{"formula": "NdBi (Fm-3m, NaCl type)", "source": "measured", "Néel temperature [K]": 25}
{"formula": "Er1.2Mo6Se8", "source": "measured", "Néel temperature [K]": 1.07}
{"formula": "Mn0.93Li0.07Se", "source": "measured", "Néel temperature [K]": 73}
{"formula": "TbMnO3 (Pnma, GdFeO3 type perovskite, approximate, onset of incommensurate sinusoidal order)", "source": "measured", "Néel temperature [K]": 42}
{"formula": "YBa2Cu3O6.4 (approximate)", "source": "measured", "Néel temperature [K]": 30}
{"formula": "HoMnO3 (orthorhombic, Ho moment ordering, not Mn; metamagnetic)", "source": "measured", "Néel temperature [K]": 9}
{"formula": "Nd (c.p.h., labelled special; upper of two ordering temperatures)", "source": "measured", "Néel temperature [K]": 19}
{"formula": "Pr0.64Ca0.36MnO3 (Pnma, approximate, charge-ordered below 210 K)", "source": "measured", "Néel temperature [K]": 140}
{"formula": "La0.2Ca0.8MnO3 (perovskite)", "source": "measured", "Néel temperature [K]": 165}
{"formula": "NdRu2Al10 (approximate; highest of three successive transitions, zero field)", "source": "measured", "Néel temperature [K]": 2.4}
{"formula": "LuMn6Sn6", "source": "measured", "Néel temperature [K]": 353}
{"formula": "NpNi2Si2 (I4/mmm, ThCr2Si2 type)", "source": "measured", "Néel temperature [K]": 33}